{"formula": "EuRu4Sb12 (filled skutterudite, for Eu)", "source": "experimental", "effective paramagnetic moment [μB]": 8}
{"formula": "TbAl1.6Ni0.4 (for Tb)", "source": "experimental", "effective paramagnetic moment [μB]": 10.1}
{"formula": "Ni0.25Mg0.75Al2O4 (Fd-3m, powder, spinel, quenched from 1273 K, for Ni)", "source": "experimental", "effective paramagnetic moment [μB]": 3.18}
{"formula": "CrSe (P63/mmc, polycrystal, NiAs type, for Cr)", "source": "experimental", "effective paramagnetic moment [μB]": 4.5}
{"formula": "Gd2(SO4)3(H2O)8 (mean moment at 300 K, for Gd, 300 K)", "source": "experimental", "effective paramagnetic moment [μB]": 7.81}
{"formula": "YbCo2Zn18.8Ga1.2 (for Yb, along [111], 100 to 300 K)", "source": "experimental", "effective paramagnetic moment [μB]": 4.31}
{"formula": "V7O13 (paramagnetic state, for V)", "source": "experimental", "effective paramagnetic moment [μB]": 2.04}
{"formula": "Cs2CoCl4 (for Co, along principal axis 2, 296.8 K)", "source": "experimental", "effective paramagnetic moment [μB]": 4.48}